Measurements on NaCl (halite, isotropic polycrystal average) yield a shear modulus of 14.9 GPa.
By experiment, one obtains for Zr(Mo0.5Fe0.5)2 (P63/mmc, polycrystal, C14 Laves, corrected for porosity) a shear modulus of 56.3 GPa.
Measurements on MnO (Fm-3m, manganosite, Hill average from single-crystal moduli, 298 K) yield a shear modulus of 68.1 GPa.
Measurements on Ni (300 K) yield a shear modulus of 86.6 GPa.
Measurements on Re yield a shear modulus of 186 GPa.
Measurements on MgO (Fm-3m, periclase, isotropic average from single crystal, 298 K) yield a shear modulus of 130.8 GPa.
Measurements on Ni3Al yield a shear modulus of 73 GPa.
Measurements on Zr (polycrystal, crystal bar) yield a shear modulus of 33.1 GPa.